{"formula": "NH4H2PO4 (wavelength within 546-633 nm, along c)", "source": "measured", "refractive index": 1.48}
{"formula": "CeAsO4 (P21/c, at 589 nm, gasparite, monazite type, natural mineral, middle principal value)", "source": "measured", "refractive index": 1.825}
{"formula": "NaClO4 (at 589 nm)", "source": "measured", "refractive index": 1.46}
{"formula": "YVO4 (I41/amd, in the basal plane)", "source": "measured", "refractive index": 1.93}
{"formula": "Al2O3 (R-3c, at 589 nm, sapphire, 293 K)", "source": "measured", "refractive index": 1.77}
{"formula": "NaAlSi2O6 (C2/c, at 589 nm, jadeite, natural mineral with minor Ca, Mg, Fe, middle principal value)", "source": "measured", "refractive index": 1.645}
{"formula": "C (Fd-3m, at 1064 nm, diamond)", "source": "measured", "refractive index": 2.41}
{"formula": "LiNbO3 (average index, visible)", "source": "measured", "refractive index": 2.31}